Measured properties

## Bi2Te2.85Se0.15 (n-type, 260 K)
Measured results
thermal conductivity: 1.1 W/(m K)

## PbSe (5e+18 carriers per cm³, n-type, 77 K)
Measured results
thermal conductivity: 5.5 W/(m K)